Experiments find that SiO2 (amorphous, fused silica, 73 K) has a Young's modulus of 68 GPa.
Experiments find that Fe (Im-3m, polycrystal, bcc, high-purity vacuum-melted iron) has a Young's modulus of 207 GPa.
Experiment gives Al2O3 (ceramic, hot pressed, 96% purity, density 3.745 g/cm3, not fully dense) a Young's modulus of 324 GPa.
Experiment gives Y2O3 (ceramic, cubic) a Young's modulus of 179 GPa.
Experiment gives SiB4 (R-3m, boron-carbide type, 300 K) a Young's modulus of 280 GPa.
Experiment gives Be (polycrystal, wire, tensile modulus) a Young's modulus of 310 GPa.
Experiment gives Ni (Poisson's ratio taken as 0.33) a Young's modulus of 220 GPa.
Experiment gives SiO2 (amorphous, vitreous silica) a Young's modulus of 72 GPa.
Experiment gives Cu (polycrystal, minimum over directions in textured polycrystal, 298 K) a Young's modulus of 106 GPa.
Experiment gives Si3N4 (ceramic, 96% purity) a Young's modulus of 320 GPa.
Experiment gives Hf (P63/mmc, hcp) a Young's modulus of 137.88 GPa.
Experiments find that Fe (300 K) has a Young's modulus of 209.8 GPa.